Experimental results

Researchers measured (La0.18Sm0.20Dy0.18Er0.18Y0.26)2O3 (polycrystal, B-type monoclinic, 2248 K) and found that its monoclinic angle β is 101 °. Researchers measured Ho(OH)WO4 (monoclinic, approximate, common to Dy and Ho compounds) and found that its monoclinic angle β is 115 °. Researchers measured SNBr0.25 (brominated (SN)x, annealed at 85 C, first crystal) and found that its monoclinic angle β is 110 °. Researchers measured CuPb5(SeO3)4Cl4 (sarrabusite, monoclinic) and found that its monoclinic angle β is 102 °. When Pb3In6.67S13 (monoclinic) is measured, the monoclinic angle β is 91 °. Researchers measured Te(OH)6(K3P3O9)(H2O)2 and found that its monoclinic angle β is 108 °. Researchers measured Tm2S3 (δ) and found that its monoclinic angle β is 99 °. Researchers measured FeAlPO5 (monoclinic) and found that its monoclinic angle β is 98 °. Researchers measured Al2Si2O5(OH)4(H2O)2 (halloysite (10 A), two-layer monoclinic) and found that its monoclinic angle β is 100 °. Researchers measured Na3Mg4AlSi8O22(OH)2 (eckermannite, 298 K) and found that its monoclinic angle β is 103 °. Researchers measured Th(SO4)2(H2O)8 and found that its monoclinic angle β is 93 °. When Fe0.3Cr0.7I2 (CrI2(I) type, monoclinic) is measured, the monoclinic angle β is 114 °.